By experiment, one obtains for Al (conductivity, conductor-grade aluminium) a resistivity of 2.78 μΩ cm.
Measurements on Ba (400 K) yield a resistivity of 51.4 μΩ cm.